Values from experiment

## Pr6O11
Measured results
melting point: 2040 °C

## MnI2
Measured results
melting point: 638 °C

## ZrTe3
Measured results
melting point: 630 °C

## DyI3
Measured results
melting point: 977 °C

## PbBi4Te7 (incongruent)
Measured results
melting point: 577 °C

## FeVO4
Measured results
melting point: 860 °C

## Li2CO3
Measured results
melting point: 710 °C

## SiC (F-43m, 3C)
Measured results
melting point: 2790 °C

## Zr (contains 2% Hf)
Measured results
melting point: 1840 °C

## Ba
Measured results
melting point: 726 °C

## (NH4)2Ce(NO3)5(H2O)4
Measured results
melting point: 74 °C

## VSi2 (P6222, C40)
Measured results
melting point: 1700 °C

## CaF2 (fluorite)
Measured results
melting point: 1400 °C

## AlI3
Measured results
melting point: 188 °C

## GeO2 (α, tetragonal)
Measured results
melting point: 1090 °C

## NdBr3
Measured results
melting point: 683 °C

## N2 (solid, approximate)
Measured results
melting point: -210 °C

## N2 (solid)
Measured results
melting point: -210 °C

## Pb7S2Br10 (incongruent (peritectic))
Measured results
melting point: 381 °C

## LaS (cubic)
Measured results
melting point: 2330 °C

## TiO2 (γ)
Measured results
melting point: 1870 °C

## CaTiO3 (cubic)
Measured results
melting point: 1980 °C

## OsO4 (white)
Measured results
melting point: 42 °C

## NaNO3
Measured results
melting point: 316 °C